Experimental results

## Pt2.2Y (Fd-3m, C15)
Experimental results
superconducting temperature: 1.7 K

## La1.9Ca0.1CuO4
Experimental results
superconducting temperature: 20 K

## YIr2 (Laves)
Experimental results
superconducting temperature: 2.1 K

## Sn (film, thin film)
Experimental results
superconducting temperature: 4.1 K

## Nb3Ge (amorphous, film, sputtered)
Experimental results
superconducting temperature: 3.3 K

## Ba0.6K0.4Fe2As2 (optimal doping, x approximately 0.4)
Experimental results
superconducting temperature: 38 K

## Nb (zero magnetic field)
Experimental results
superconducting temperature: 9.3 K

## Be (film, ion-beam sputtered, 20 nm thick, amorphous or very fine microcrystalline, 50% resistance)
Experimental results
superconducting temperature: 7 K

## Pb0.80Bi0.20
Experimental results
superconducting temperature: 8 K

## Tc0.9836Ni0.0164 (hcp)
Experimental results
superconducting temperature: 7.3 K

## La7Rh3
Experimental results
superconducting temperature: 2.6 K

## HoBa2Cu3O7 (ceramic, orthorhombic 123 structure, approximate)
Experimental results
superconducting temperature: 91 K

## Ta5Mo30W10Re35Ru20 (tetragonal)
Experimental results
superconducting temperature: 6.2 K

## LaFeAsO0.918F0.082 (polycrystal)
Experimental results
superconducting temperature: 29 K

## Os3Th7
Experimental results
superconducting temperature: 1.5 K

## La1.875Sr0.125CuO4 (tetragonal)
Experimental results
superconducting temperature: 36 K